Reported measurements

formula & method & activation energy of diffusion [eV] \\
\hline
Pd (Fm-3m, fcc, for H) & experiment & 0.23 \\
Cu (fcc, for Au) & experiment & 2.2 \\
InP (low-concentration part of profile, for Cu) & experiment & 0.69 \\
Au (self-diffusion, average of experimental values, for Au) & experiment & 1.8 \\
TiO2 (P42/mnm, rutile, chemical diffusion, about 1e19 Li/cm3, for Li, along c) & experiment & 0.33 \\
Mg (for Mg, along c) & experiment & 1.4 \\
NaCl (intrinsic high-temperature region, for Na) & experiment & 1.8 \\
ZrO2 (ceramic, monoclinic, volume diffusion in crystallites, undoped, 300 nm grains, for O, 723 to 1223 K) & experiment & 2.29 \\
Si (low dopant concentration, for In) & experiment & 3.91 \\
Ag (for Ag) & experiment & 1.9124 \\
Si (concentration dependence neglected, for As, 1373 to 1623 K) & experiment & 4.23 \\
Tl (hexagonal, for Tl, in the basal plane) & experiment & 0.98003 \\
InAs (for Cu, 615 to 1148 K) & experiment & 0.52 \\
Fe (Fm-3m, fcc, for Fe) & experiment & 2.9444 \\
UO2 (Fm-3m, fluorite, for U) & experiment & 5.6 \\
Ca5(PO4)3F (fluorapatite, low-temperature term of two-term fit, for Ca, in the basal plane, 1000 to 1800 K) & experiment & 1.15 \\
NiO (bulk (lattice) diffusion, doped with 1000 ppm Y, for Ni) & experiment & 2.22 \\
SiO2 (amorphous, fused silica, water diffusion, for H2O) & experiment & 0.8 \\
ZnS (for Zn, 1303 to 1348 K) & experiment & 6.5 \\
Ni (low H concentration, for H) & experiment & 0.4 \\
Mg (hexagonal, self-diffusion, for Mg) & experiment & 1.4 \\
Ge (below 750 C, for Cu) & experiment & 0.99738 \\
InP (for Ag) & experiment & 0.59 \\
Ni (for Ni) & experiment & 2.85 \\